As measured, BaRh4Sb9Ge3 (Im-3, filled skutterudite) is found to have a unit cell of a = 9.2 Å.
As measured, Sr(NH2)2 (I41/amd) is found to have a unit cell of a = 5.45 Å, c = 10.91 Å.
As measured, Al2O3 (Fd-3m, γ) is found to have a unit cell of a = 7.91 Å.
As measured, Zn2(SeO3)Cl2 (β, monoclinic, 123 K) is found to have a unit cell of a = 7.67 Å, b = 10.26 Å, c = 7.66 Å.
As measured, GaV3 (Pm-3n, A15) is found to have a unit cell of a = 4.82 Å.
BiO0.1F2.8 (P63/mmc, tysonite, hexagonal) was studied experimentally, and its unit cell equals a = 4.1 Å, c = 7.28 Å.
As measured, NdCr2Al20 (Fd-3m, CeCr2Al20 type) is found to have a unit cell of a = 14.41 Å.
GdFeTiO5 was studied experimentally, and its unit cell equals a = 7.43 Å, b = 8.65 Å, c = 5.82 Å.